Measured properties

- Fe (Im-3m, α, to ε-Fe, equilibrium, 298 K): transition pressure (experimental) 11.1 GPa
- Hg (hR3-Hg, to tI2-Pa type, 298 K): transition pressure (experimental) 3.4 GPa
- PbTe (metallization): transition pressure (experimental) 12 GPa
- GaPO4 (C2221, powder, low-cristobalite, to high-pressure phase I', no pressure medium): transition pressure (experimental) 1.6 GPa
- Sm (hR24, to hP3): transition pressure (experimental) 37.4 GPa
- FeS (powder, MnP-related (phase IV), to monoclinic high-pressure phase, approximate, 300 K): transition pressure (experimental) 7 GPa
- ZnS (semiconductor to metallic phase, 298 K): transition pressure (experimental) 15.5 GPa
- Ho (to hR9): transition pressure (experimental) 7 GPa
- CuZn (Im-3m, bcc, onset, to distorted trigonal modulated structure, ethanol-methanol pressure medium): transition pressure (experimental) 37 GPa
- CoAs3 (Im-3, skutterudite, onset of irreversible isosymmetric self-insertion of pnicogen into voids): transition pressure (experimental) 50 GPa
- NH4Br (solid, 465 K): transition pressure (experimental) 0.0588 GPa
- MgV2O6 (first pressure-induced structural transition): transition pressure (experimental) 3.9 GPa
- Hg (β (body-centred tetragonal), to gamma-Hg (orthorhombic)): transition pressure (experimental) 12 GPa
- AlP (F-43m, zincblende, to NiAs structure, on loading): transition pressure (experimental) 14.2 GPa
- P (Cmce, A17 (black phosphorus), to A7 structure): transition pressure (experimental) 4.5 GPa
- Pr (oI16, to oS4): transition pressure (experimental) 20.5 GPa